Laboratory data

In the laboratory, (La0.8Sr0.2)0.9FeO3 (ceramic, perovskite, oxygen-deficient (3-delta), 298 to 1273 K) shows a linear thermal expansion coefficient of 12 10⁻⁶/K.
According to lab measurements, ThO2 (spheres, 273 to 773 K) has a linear thermal expansion coefficient of 8.5 10⁻⁶/K.
In the laboratory, Ag (273 to 1173 K) shows a linear thermal expansion coefficient of 20 10⁻⁶/K.
According to lab measurements, Mg2Si2O6 (protoenstatite, mean, above 1087 C, along a) has a linear thermal expansion coefficient of 25 10⁻⁶/K.
In the laboratory, Sr (Fm-3m, FCC, 298 K) shows a linear thermal expansion coefficient of 22 10⁻⁶/K.
According to lab measurements, SiC (β (cubic), 473 K) has a linear thermal expansion coefficient of 3.8 10⁻⁶/K.
In the laboratory, BaTiO3 (cubic, 773 K) shows a linear thermal expansion coefficient of 12 10⁻⁶/K.
According to lab measurements, LiB3O5 (along b, 773 K) has a linear thermal expansion coefficient of 21 10⁻⁶/K.
According to lab measurements, Al2O3 (200 K) has a linear thermal expansion coefficient of 2.8 10⁻⁶/K.
According to lab measurements, MgO (cubic, 298 to 573 K) has a linear thermal expansion coefficient of 14 10⁻⁶/K.
According to lab measurements, Rh (powder, 303 K) has a linear thermal expansion coefficient of 7.9 10⁻⁶/K.
In the laboratory, Al2O3 (polycrystal, spun fibre) shows a linear thermal expansion coefficient of 8.3 10⁻⁶/K.